Experimental results

- GaN (nominal value): breakdown field (measured) 3.3 MV/cm
- SiC (P63mc, 4H, approximate): breakdown field (measured) 4 MV/cm
- BeO (ceramic, 3.17 mm thick, 94% dense): breakdown field (measured) 0.118 MV/cm
- SiO2 (amorphous, film, thermal oxide grown on polycrystalline Si, poorer quality): breakdown field (measured) 6 MV/cm
- KBr (average of several sources, depends on thickness and test geometry, 298 K): breakdown field (measured) 0.7 MV/cm
- Al2O3 (polycrystal, 99.5% Al2O3, 0.63 cm thick, 298 K): breakdown field (measured) 0.18 MV/cm
- SiC (α): breakdown field (measured) 2.3 MV/cm
- SiC (4H): breakdown field (measured) 2.4 MV/cm
- GaAs (doping 1e17 to 1e18 cm-3, 300 K): breakdown field (measured) 0.4 MV/cm
- SiO2 (amorphous, film, deposited from TEOS at 700 C): breakdown field (measured) 10 MV/cm
- Ta2O5 (film, anodic 2200 A film, evaporated Fe counterelectrode, onset of current increase): breakdown field (measured) 2.22 MV/cm
- SiO2 (amorphous, film, wet thermal oxide on SiC, highest reported): breakdown field (measured) 8 MV/cm
- SiO2 (amorphous, film, deposited film, N2O flow 200 sccm, at 1 mA/cm2): breakdown field (measured) 6.8 MV/cm
- C (Fd-3m, diamond): breakdown field (measured) 8 MV/cm
- Pb0.97La0.02(Zr0.33Sn0.55Ti0.12)O3 (ceramic, uncoated): breakdown field (measured) 0.122 MV/cm
- SiC (P63mc, 1e+17 carriers per cm³, 4H, n-type, donor doping 1e17 cm-3, in the basal plane, 300 K): breakdown field (measured) 2.5 MV/cm
- C (Fd-3m, diamond, 298 K): breakdown field (measured) 10 MV/cm
- Bi0.4Sr0.6Fe0.4Ti0.6O3 (film, 500 nm film on Nb:SrTiO3, PLD): breakdown field (measured) 3.85 MV/cm
- ZnS (film, dc, Au electrodes, thickness above 200 A, 296 K): breakdown field (measured) 1.7 MV/cm
- C (Fd-3m, diamond): breakdown field (measured) 4 MV/cm
- GaN (film, cubic, leaky film, thickness about 50 nm inferred from capacitance, 298 K): breakdown field (measured) 4 MV/cm
- GaN (approximate): breakdown field (measured) 3.3 MV/cm
- SiC (3C, 298 K): breakdown field (measured) 1.4 MV/cm
- KH2PO4 (rms optical field, 30 ps laser pulses, bulk): breakdown field (measured) 22.28 MV/cm
- C (diamond, boron-doped CVD layer, Schottky diode): breakdown field (measured) 3.1 MV/cm
- Ge3N4 (amorphous, film, grown thermally in hydrazine): breakdown field (measured) 5.6 MV/cm
- BeO (ceramic, 99.5% pure, RMS at 60 Hz): breakdown field (measured) 0.102 MV/cm
- SiO2 (bulk material): breakdown field (measured) 6.5 MV/cm
- SiO (film, evaporated): breakdown field (measured) 0.4 MV/cm
- Al2SiO5 (ceramic): breakdown field (measured) 0.059 MV/cm
- Al2O3 (film, 0.03 um thick): breakdown field (measured) 7 MV/cm
- GeO2 (film, dry anodic oxide on Ge, highest value): breakdown field (measured) 2.1 MV/cm